Task: give the experimental result for Pu(SO4)2(H2O)4 (at 589 nm, least principal value).
Answer: refractive index 1.611

Task: give the experimental result for CdS (at 633 nm, along c).
Answer: refractive index 2.477

Q: What refractive index has been measured for Mn(ClO4)2(H2O)6 (at 589 nm, in the basal plane)?
A: 1.492.

Task: give the experimental result for MgAl2O4 (Fd-3m, at 589 nm, spinel).
Answer: refractive index 1.719

Task: give the experimental result for SiO2 (at 589 nm, silica-ZSM-12, mean index, guest-free microporous framework).
Answer: refractive index 1.403

Task: give the experimental result for Rb2Mg(SO4)2(H2O)6 (at 656 nm, least principal value).
Answer: refractive index 1.4648

Task: give the experimental result for CeO2 (film, typical average for coatings).
Answer: refractive index 2.2

Q: What refractive index has been measured for SiO2 (amorphous, at 299792 nm, at 1 THz)?
A: 1.957.